Band gap
- Cs2Hg3S4: 2.81 eV
- HgIn2S4: 2.0 eV